Experimental results

Ca3SiO4Cl2 by measurement -> unit cell a = 9.782 Å, b = 6.738 Å, c = 10.799 Å
Ta3P (P42/n, Ti3P type) by measurement -> unit cell a = 10.154 Å, c = 5.012 Å
Pu0.7Ca0.3PO4 (powder, monazite, composition inferred from cell parameters, 298 K) by measurement -> unit cell a = 6.67 Å, b = 6.87 Å, c = 6.36 Å
Fe2.96Ni1.29GeTe2 (polycrystal, trigonal) by measurement -> unit cell a = 4.029 Å, c = 29.232 Å
Co (P63/mmc, hcp, 298 K) by measurement -> unit cell a = 2.5 Å, c = 4.1 Å
ZnPdF6 (R-3, LiSbF6 type) by measurement -> unit cell a = 4.95 Å, c = 13.69 Å
U2Ni3Rh (Fd-3m, MgCu2 type) by measurement -> unit cell a = 7.163 Å
CeY4S7 (monoclinic Y5S7 type) by measurement -> unit cell a = 12.827 Å, b = 3.84 Å
Ca2Al3Si4 by measurement -> unit cell a = 5.885 Å, b = 14.973 Å, c = 7.797 Å
BeF2 (quartz type) by measurement -> unit cell a = 4.75 Å, c = 5.188 Å
Hf (P63/mmc, hcp, average for 100% Hf samples, 298 K) by measurement -> unit cell a = 3.194 Å, c = 5.051 Å
Na4SiSe4 (orthorhombic) by measurement -> unit cell a = 14.182 Å, b = 9.208 Å, c = 7.122 Å
NiCl(OH) by measurement -> unit cell a = 3.28 Å, c = 17.02 Å
ZnKP3O9 (P-6c2, benitoite type) by measurement -> unit cell a = 6.606 Å, c = 9.743 Å
CuGaO2 (rhombohedral) by measurement -> unit cell c = 17.09 Å
Cu2ZnSnSe4 (I-42m, stannite, 300 K) by measurement -> unit cell a = 5.681 Å, c = 11.34 Å